Experimental results

- Te (fit at T near theta/2, calorimetric): Debye temperature (measured) 130 K
- Ba8Rh2.4Si43.6 (type-I clathrate, diffraction): Debye temperature (measured) 508 K
- Ba8Cd7.6Ge38.4 (type-I clathrate, calorimetric): Debye temperature (measured) 230 K
- ZrC (Fm-3m, NaCl type, diffraction, 298 K): Debye temperature (measured) 617 K
- K (from specific heat between half and 1.5 times theta, calorimetric): Debye temperature (measured) 99 K
- Rh (from low-temperature heat capacity, calorimetric): Debye temperature (measured) 480 K
- Cu (from low-temperature T^3 slope, calorimetric): Debye temperature (measured) 343.2 K
- Cu (low-temperature limit, calorimetric, 1 to 5 K): Debye temperature (measured) 344 K
- NaI (from elastic constants, elastic): Debye temperature (measured) 163 K
- AlN: Debye temperature (measured) 950 K
- Sr8Zn8Ge38 (powder, clathrate, diffraction): Debye temperature (measured) 270 K
- Cu (from elastic constants, elastic): Debye temperature (measured) 340 K
- Ti0.75Al0.25 (α2, calorimetric): Debye temperature (measured) 495 K
- Er (P63/mmc, hcp, diffraction, 298 K): Debye temperature (measured) 182 K
- Tl: Debye temperature (measured) 90 K
- B2O3 (amorphous, low-temperature limit): Debye temperature (measured) 259 K
- Sn (Fd-3m, grey tin, diamond type, high-temperature value, at T near Debye temperature, calorimetric): Debye temperature (measured) 240 K
- Cu (fitted to heat capacity curve, calorimetric): Debye temperature (measured) 315 K
- Ge (calorimetric): Debye temperature (measured) 373 K
- Li (from specific heat at T near half the Debye temperature, calorimetric): Debye temperature (measured) 420 K
- TeO2 (tetragonal, low-temperature limit, from 0.06-0.28 K heat capacity, calorimetric): Debye temperature (measured) 232 K
- Pd (Debye fit where cv is half the Dulong-Petit value, calorimetric): Debye temperature (measured) 275 K
- Ag (bulk value): Debye temperature (measured) 225 K
- Nb0.2Mo0.8 (Im-3m, bcc, calorimetric): Debye temperature (measured) 461 K